Au (film, at 600 nm, evaporated mirror coating) | experimental | refractive index 0.2
KCl (Fm-3m, at 486.1 nm, sylvine, 293 K) | experimental | refractive index 1.4982
Mn9Al2Si8O24(OH)8 (P-1, at 589 nm, akatoreite, middle principal value) | experimental | refractive index 1.704
NH4PO3 (at 589 nm, greatest principal value) | experimental | refractive index 1.505
CaSO4(H2O)2 (C2/c, at 589 nm, gypsum, fine-grained natural sample, greatest principal value) | experimental | refractive index 1.531
Na0.48Ca0.52Al1.52Si2.48O8 (at 589 nm, plagioclase (labradorite), natural, An52, composition not determined on the same pieces, least principal value) | experimental | refractive index 1.5553
MgO (Fm-3m, periclase, visible) | experimental | refractive index 1.74
P2O5 (at 589 nm, least principal value) | experimental | refractive index 1.545
Rb4Ca4(V2O7)3(H2O)17 (at 589 nm, orthorhombic, greatest principal value) | experimental | refractive index 1.715
CaB2O2(OH)4 (at 589 nm, vimsite, least principal value) | experimental | refractive index 1.585
Li2BeSiO4 (at 589 nm, middle principal value) | experimental | refractive index 1.628
ZnSe (at 600 nm) | experimental | refractive index 2.61
Mg2(PO4)F (P21/c, at 589 nm, wagnerite, natural mineral, greatest principal value) | experimental | refractive index 1.601
CaCO3 (at 589 nm, vaterite, along c) | experimental | refractive index 1.645
Al2O3 (R-3c, at 671 nm, corundum, along c, 298 K) | experimental | refractive index 1.7563
Pb2(CrO4)O (C2/m, at 671 nm, phoenicochroite, middle principal value) | experimental | refractive index 2.38
Al(UO2)2(VO4)2(OH)(H2O)11 (at 589 nm, vanuralite, least principal value) | experimental | refractive index 1.65
Sb2S3 (film, at 589 nm) | experimental | refractive index 3
CuCl (F-43m, at 671 nm, zincblende) | experimental | refractive index 1.933
Ba (at 488 nm) | experimental | refractive index 0.97
Te (at 4000 nm, trigonal, along c) | experimental | refractive index 6.372
CaTiO3 (perovskite, natural mineral) | experimental | refractive index 2.34
SiO2 (amorphous, film, at 632.8 nm, deposited from TEOS at 700 C) | experimental | refractive index 1.46
NaAlSi3O8 (at 589 nm, albite, greatest principal value) | experimental | refractive index 1.538